Experimental results

| compound | formation enthalpy [kJ/mol], measured |
|---|---|
| CuSO4(H2O)5 (triclinic, 298 K) | -2278.2 |
| FeS2 (Pa-3, pyrite, 298 K) | -177.9 |
| MoO2 (298 K) | -588 |
| TaCl4 (298 K) | -707.51 |
| Fe2N | -13 |
| Tl2CS3 (298 K) | -87.9 |
| SbOCl (P21/c, 298 K) | -374.1 |
| Mg3La | -53.6 |
| MoCl2 (amorphous, 298 K) | -288 |
| CdSe (α, 298.15 K) | -136.4 |
| Ba2SrUO6 (perovskite type, 298.15 K) | -3257.3 |
| SnBr2 (298 K) | -256.9 |
| HgBr2 (orthorhombic) | -169 |
| ZnCl2(NH3)4 | -884.5 |
| InAs (298 K) | -57.74 |
| OsO4 | -388 |
| GeO2 (amorphous, 298 K) | -537 |
| AlCo (ξ) | -110 |
| FeCl2 (298.15 K) | -340.67 |
| Ag2O | -28 |
| VO2 (298 K) | -713 |
| CoCl2 (CdCl2 type) | -325.5 |
| YbCl2 (orthorhombic) | -772 |
| WO2.72 (298.15 K) | -775.7 |